Laboratory data

In the laboratory, YSi (incongruent) shows a melting point of 1840 °C.
In the laboratory, KNO2 shows a melting point of 441 °C.
According to lab measurements, PuF4 has a melting point of 1040 °C.
In the laboratory, PuF6 (Pnma, triple point, under own vapour pressure) shows a melting point of 52 °C.
According to lab measurements, SmBa2Cu3O7 (incongruent (peritectic decomposition), in air, oxygen content nominal) has a melting point of 1060 °C.
According to lab measurements, NaAlH4 (Ti-doped) has a melting point of 180 °C.
In the laboratory, Cu (approximate) shows a melting point of 1080 °C.
According to lab measurements, Se (hexagonal-rhombohedral, gray) has a melting point of 217 °C.
In the laboratory, AgCl shows a melting point of 458 °C.
In the laboratory, S (β-S8 (monoclinic)) shows a melting point of 119 °C.
According to lab measurements, Cu2SiTe3 (incongruent) has a melting point of 578 °C.
In the laboratory, V2O5 (orthorhombic) shows a melting point of 674 °C.
According to lab measurements, Au (polycrystal, interconnect wire) has a melting point of 1060 °C.
In the laboratory, N3S3Cl3 shows a melting point of 162 °C.
According to lab measurements, MoB12 has a melting point of 2020 °C.
According to lab measurements, Ga2SeTe has a melting point of 820 °C.